K6Sb12O18(SbS3)2 is a semiconductor with a band gap of 2.25 eV.

Pb7Sb8S19 is known to have a band gap of approximately 1.4 eV.